Measured properties

In the laboratory, Mg(UO2)2(AsO4)2(H2O)8 (P4/n, at 589 nm, meta-novacekite, along c) shows a refractive index of 1.595. According to lab measurements, Ge20Se80 (amorphous, at 1800 nm) has a refractive index of 2.4345. In the laboratory, BeO (at 3 GHz, in the basal plane, 295 K) shows a refractive index of 2.59. In the laboratory, Ca3(AsO4)2(H2O)10 (at 589 nm, rauenthalite, least principal value) shows a refractive index of 1.54. In the laboratory, NdP5O14 (P21/c) shows a refractive index of 1.62. In the laboratory, CdS (at 10000 nm, hexagonal, in the basal plane, 300 K) shows a refractive index of 2.227. In the laboratory, FeO(OH) (Cmcm, at 589 nm, lepidocrocite (γ), greatest principal value) shows a refractive index of 2.51. In the laboratory, KNbO3 (at 633 nm, orthorhombic perovskite, polarised along a, middle principal value, 295 K) shows a refractive index of 2.2801. According to lab measurements, Na2Ca(SO4)2 (at 589 nm, middle principal value) has a refractive index of 1.535. According to lab measurements, BaSnO3 (Pm-3m, at 1800 nm, cubic perovskite, melt-grown) has a refractive index of 1.92. According to lab measurements, ZnO (along c, 298 K) has a refractive index of 2.029. In the laboratory, K4CaV10O28(H2O)12 (at 589 nm, middle principal value) shows a refractive index of 1.83. In the laboratory, ZnSe (film, at 600 nm, evaporated layer) shows a refractive index of 2.61. According to lab measurements, TiO2 (at 589 nm, rutile, least principal value) has a refractive index of 2.616. According to lab measurements, AgCl (at 1000 nm, 293 K) has a refractive index of 2.0224. In the laboratory, CuCl (F-43m, at 404.7 nm, zincblende, 300 K) shows a refractive index of 2.1535.